Experimental results

composition	refractive index (experimental)
Zn3(PO4)2(H2O)4 (at 589 nm, hopeite, middle principal value)	1.6
Pt (at 690 nm, 298 K)	2.5
Fe3B7O13Cl (R3c, at 589 nm, congolite, in the basal plane)	1.8
K2SO4 (at 589 nm, arcanite, least principal value, 298 K)	1.5
KMgCl3(H2O)6 (at 589 nm, carnallite)	1.5
Se (at 760 nm, isotropic form)	2.6
CaSiO3 (P1, at 589 nm, β, wollastonite-1A, least principal value)	1.6
LiNbO3 (at 1300 nm)	2.1
Ca2(SO4)(CO3)(H2O)4 (Pbcn, at 589 nm, rapidcreekite, greatest principal value)	1.5
Al2.25Si0.75O4.875 (at 589 nm, mullite (3:2), least principal value)	1.6
K3Cu(CN)4 (at 589 nm, least principal value)	1.5
CaHPO4 (P-1, at 589 nm, monetite, least principal value)	1.6
Al2SiO5 (kyanite, red light, middle principal value)	1.7
LiF (visible spectrum)	1.4
Rb2Mn(SO4)2(H2O)6 (at 486.1 nm, greatest principal value, 298 K)	1.5
AgNO3 (Pbca, at 589 nm, orthorhombic, middle principal value)	1.7
PdCl2 (at 589 nm, own structural type, middle principal value)	2.2
Ca3Cr2Si3O12 (at 589 nm, uvarovite (garnet), cubic)	1.9
Al2O3 (film, at 488 nm)	1.7
CaF2 (Fm-3m, at 200 nm, fluorite, 300 K)	1.5
Al2(PO4)(VO4)(H2O)8 (at 589 nm, schoderite, least principal value)	1.6
FeAsO4(H2O)2 (at 589 nm, scorodite, middle principal value)	1.8
CaAl2Si3O10(H2O)3 (at 589 nm, scolecite, middle principal value)	1.5
ZrSiO4 (at 589 nm, zircon, approximate value, in the basal plane)	1.9